## ZnS (F-43m, 3C)
Experimental results
band gap: 3.82 eV

## Ga2O3
Experimental results
band gap: 4.87 eV

## CdS (wurtzite, 300 K)
Experimental results
band gap: 2.48 eV

## GdB66 (thermal gap from thermoelectric power, thermoelectric power vs temperature)
Experimental results
band gap: 0.68 eV

## InAs0.88Sb0.12 (300 K)
Experimental results
band gap: 0.26 eV

## CdTe (direct, 300 K)
Experimental results
band gap: 1.51 eV

## InP (cubic, direct, 300 K)
Experimental results
band gap: 1.34 eV

## TmSe0.45Te0.55
Experimental results
band gap: 0.12 eV

## CaTiO3 (perovskite)
Experimental results
band gap: 3.6 eV

## ZnSb (lightly doped, 300 K)
Experimental results
band gap: 0.5 eV

## ZnGeP2 (chalcopyrite, approximate, 300 K)
Experimental results
band gap: 2.0 eV

## Bi2Te3 (rhombohedral)
Experimental results
band gap: 0.17 eV

## ZnS (F-43m, zincblende, direct, 4 K)
Experimental results
band gap: 3.8 eV

## Si (amorphous, hydrogenated, a-Si:H)
Experimental results
band gap: 1.7 eV

## CdIn2Se4 (I-4, β, indirect, absorption edge)
Experimental results
band gap: 1.3 eV

## HgS (cinnabar (α))
Experimental results
band gap: 2.0 eV

## GaN (F-43m, film, zincblende, direct, on MgO, extrapolated to 0 K, photoreflectance, 0 K)
Experimental results
band gap: 3.3 eV

## FeSi2 (β, orthorhombic, direct, 298 K)
Experimental results
band gap: 0.87 eV

## GaSb (direct, 298 K)
Experimental results
band gap: 0.73 eV

## SiC
Experimental results
band gap: 2.98 eV

## AlSb
Experimental results
band gap: 1.49 eV

## Zr3N4 (I-43d, cubic Th3P4 type, direct; spectroscopy combined with theory, soft X-ray spectroscopy)
Experimental results
band gap: 1.6 eV

## KBiFe2O5 (orthorhombic, brownmillerite family, direct)
Experimental results
band gap: 1.59 eV

## GaAs0.55P0.45 (at direct-indirect crossover composition)
Experimental results
band gap: 2.1 eV